Measurements on Ba4Co2Fe36O60 (R-3m, U-type hexaferrite) yield a Curie temperature of 434 °C.

By experiment, one obtains for Fe (remelted in hydrogen) a Curie temperature of 774 °C.

Measurements on MnBi (high-temperature phase) yield a Curie temperature of 180 °C.

By experiment, one obtains for Fe0.624Ni0.156Si0.08B0.14 (amorphous) a Curie temperature of 460 °C.

By experiment, one obtains for Eu3Fe5O12 (Ia-3d, garnet) a Curie temperature of 290 °C.

By experiment, one obtains for Mn0.88Ga0.87Ge1.25 (P4/nmm, film, MnAlGe type) a Curie temperature of 195 °C.

By experiment, one obtains for CrO2 (P42/mnm, rutile, undoped) a Curie temperature of 115 °C.

By experiment, one obtains for Ni (99% pure) a Curie temperature of 360 °C.

By experiment, one obtains for Ni (Fm-3m, fcc, approximate) a Curie temperature of 360 °C.

By experiment, one obtains for Fe3O4 (magnetite, ferromagnetic Curie point) a Curie temperature of 575 °C.

By experiment, one obtains for CuFe2O4 a Curie temperature of 450 °C.

By experiment, one obtains for MgFe2O4 (Fd-3m, polycrystal, spinel, quenched) a Curie temperature of 380 °C.

By experiment, one obtains for MnAlGe (film, extrapolated, slightly nonstoichiometric evaporated film on sapphire) a Curie temperature of 230 °C.

Measurements on Mg1.1Fe1.8Sn0.1O4 (Fd-3m, spinel, slowly cooled) yield a Curie temperature of 282 °C.

By experiment, one obtains for Fe0.879Si0.121 (polycrystal, rapidly quenched, Fe-6.5 wt% Si) a Curie temperature of 700 °C.

By experiment, one obtains for CuFe2O4 (approximate value) a Curie temperature of 450 °C.

Measurements on Li0.37Zn0.2Ni0.06Fe2.37O4 (ceramic, spinel) yield a Curie temperature of 543 °C.

By experiment, one obtains for Fe0.88Ge0.12 (bcc, approximate value) a Curie temperature of 727 °C.

Measurements on FeOOH (δ, feroxyhyte, approximate) yield a Curie temperature of 180 °C.

By experiment, one obtains for FeBe2 a Curie temperature of 520 °C.

Measurements on Mn0.477Zn0.497Fe2.026O4 (ceramic, spinel, from 51 Fe2O3, 24 MnO, 25 ZnO mole-%) yield a Curie temperature of 93 °C.

Measurements on CaFe4O7 (ceramic, 1.5 mol% Y2O3 added) yield a Curie temperature of 107 °C.

Measurements on BaFe12O19 (ceramic, oriented magnet) yield a Curie temperature of 450 °C.

Measurements on MgFeAlO4 yield a Curie temperature of 0 °C.

Measurements on Ba3Cu2Fe24O41 (Z-type) yield a Curie temperature of 440 °C.

By experiment, one obtains for Y3Fe5O12 (garnet, commercial microwave ferrite G-113) a Curie temperature of 280 °C.

By experiment, one obtains for FeBe2 (P63/mmc, hexagonal MgZn2 type) a Curie temperature of 520 °C.

By experiment, one obtains for Co0.913Ti0.087 (α) a Curie temperature of 890 °C.

By experiment, one obtains for Fe0.942Si0.058 (3 wt% Si) a Curie temperature of 740 °C.

By experiment, one obtains for Mn0.64Zn0.48Fe1.88O4.01 a Curie temperature of 94.5 °C.

Measurements on Ni0.57Zn0.43Fe2O4 (ceramic, commercial ferrite, nominal composition, may have minor additions) yield a Curie temperature of 280 °C.

Measurements on Co0.06Fe1.94O3 (powder) yield a Curie temperature of 525 °C.